Measured properties

| composition | hyperfine field [kOe], measured |
|---|---|
| Rh2MnGe (Fm-3m, L2_1 Heusler, dilute Cd impurity, 2 at% Ge replaced by In, for Cd, 293 K) | 160 |
| Fe3O4 (magnetite, larger-field sextet, natural magnetite in fault gouge, for Fe) | 489 |